{"formula": "Co (from heat capacity near T = half theta, calorimetric)", "source": "experimental", "Debye temperature [K]": 440}
{"formula": "RbCl (Fm-3m, NaCl type, calorimetric)", "source": "experimental", "Debye temperature [K]": 168}
{"formula": "Bi2Sr2CaCu2O8", "source": "experimental", "Debye temperature [K]": 237}
{"formula": "SrTiO3 (Pm-3m, perovskite, from room-temperature elastic constants, elastic, 298 K)", "source": "experimental", "Debye temperature [K]": 689.6}